composition, source, density [g/cm³]
"PuSi2 (I41/amd, α, ThSi2 type)", measured, 9.1
ZrTe2 (P-3m1), measured, 6.4
"Ca3Al2Si3O12 (Ia-3d, grossularite garnet, natural gem, 298 K)", measured, 3.6
(NH4)4(NO3)2SO4 (orthorhombic), measured, 1.7
"Mn3O4 (I41/amd, hausmannite)", measured, 4.7
"Ge2Bi2Te5 (cubic, metastable phase, from X-ray cell, 87 K)", measured, 7
"NH4Al(SO4)2(H2O)12 (X-ray density, 298 K)", measured, 1.6
NpO2F2 (rhombohedral), measured, 6.4
"Bi4Se2S (R-3m, laitakarite)", measured, 8.1
B (fibre), measured, 2.4
Na2ZrSi6O15(H2O)3 (elpidite), measured, 2.5
"Na2Mg3Al2Si8O22(OH)2 (C2/m, glaucophane II, 298 K)", measured, 3
Ca3Al2(SiO4)3 (garnet (hessonite)), measured, 3.6
"CuAgSe (eucairite, calculated from X-ray cell)", measured, 7.9
"Ir2Sn3Se3 (rhombohedral, calculated from X-ray cell)", measured, 9.1
"K2Cu3(SO4)3O (P21/c, fedotovite, from X-ray cell)", measured, 3.2
"HgI2 (red tetragonal, 298 K)", measured, 6.3
Cr3C2 (theoretical density), measured, 6.7
"Cu (Fm-3m, fcc, 298 K)", measured, 8.9
"NiAs (nickeline, specific gravity of mineral)", measured, 7.8
"Cu3(CO3)2(OH)2 (P21/c, azurite, given as specific gravity)", measured, 3.8
WC (theoretical (full) density), measured, 16
"Al(UO2)2(PO4)2(OH)(H2O)8 (threadgoldite, monoclinic, calculated from X-ray cell)", measured, 3.3
HgTe (cubic), measured, 8.2